- EuI2: melting point (measured) 580 °C
- VSi2: melting point (measured) 1660 °C
- Re: melting point (measured) 3176 °C
- SbCl5: melting point (measured) 3.2 °C
- AlB12 (α): melting point (measured) 2070 °C
- Mo2B (CuAl2 type, incongruent, peritectic): melting point (measured) 2270 °C
- NaBH4 (approximate): melting point (measured) 515 °C
- Ba2SiO4: melting point (measured) 1830 °C